Reported measurements

| composition | Pockels coefficient [pm/V], measured |
|---|---|
| LiTaO3 (at 633 nm, r13, clamped) | 7.5 |
| Bi12SiO20 (at 633 nm, r41, unclamped (low frequency)) | 5 |
| Pb0.92La0.08(Zr0.65Ti0.35)0.98O3 (ceramic, effective r_c = (n3/n1)^3 r33 - r13, unclamped, poled, 3 um grains) | 612 |
| LiNbO3 (at 633 nm, r33, clamped (high frequency)) | 30.8 |
| BaTiO3 (at 633 nm, tetragonal 4mm, r13, clamped (high frequency)) | 8 |
| ZnTe (at 589 nm, cubic, point group -43m, r41) | 4.51 |
| CdTe (at 10600 nm, cubic, point group -43m, r41, 298 K) | 6.8 |
| AgGaS2 (at 633 nm, tetragonal (-42m), r41, unclamped) | 4 |
| CuCl (at 633 nm, cubic -43m, r41, clamped (high frequency)) | 2.35 |
| LiTaO3 (at 633 nm, r13 (printed as r113), 298 K) | 8 |
| Se (at 10600 nm, trigonal, r11, unclamped, approximate, large uncertainty from crystal quality) | 2.5 |
| Ba4.78Na1.22Nb9.22Ti0.78O30 (effective r_c, from half-wave voltage, 298 K) | 46.4 |
| BaTiO3 (tetragonal, effective r_c = r33 - (n_a/n_c)^3 r13, clamped (strain-free), 298 K) | 23 |
| LiNbO3 (r13, 298 K) | 8.6 |
| AgGaS2 (at 633 nm, r41, unclamped) | 4 |
| LiNbO3 (r13, unclamped, congruent, 298 K) | 10.4 |
| GaAs (F-43m, at 900 nm, zincblende, r41) | 1.2 |
| LiNbO3 (at 633 nm, r51, high frequency (clamped)) | 28 |
| CdS (at 10600 nm, hexagonal 6mm, r51, unclamped) | 1.7 |
| GaAs (r41, clamped) | -1.33 |
| Sr0.5Ba0.5Nb2O6 (linear coefficient) | 210 |
| BaTiO3 (at 546 nm, r51, clamped (high frequency)) | 820 |
| KH2PO4 (at 546 nm, -42m, r41, unclamped) | 8.77 |
| CdTe (at 3390 nm, cubic, -43m, r41, unclamped) | 6.8 |
| LiNbO3 (effective rc = r33-(n1/n3)^3 r13) | 19 |
| KNbO3 (at 633 nm, orthorhombic, r51, unclamped) | 105 |
| BaTiO3 (r51, unclamped) | 1700 |
| BaB2O4 (beta, r_c = r33-(no/ne)^3 r13, unclamped, magnitude) | 0.17 |
| LiNbO3 (R3c, r33, clamped, congruent composition) | 30.8 |
| Bi12TiO20 (I23, at 633 nm, sillenite, r41) | 5.3 |
| ZnS (at 546 nm, r41, unclamped) | 2 |
| ZnTe (r41) | 4.5 |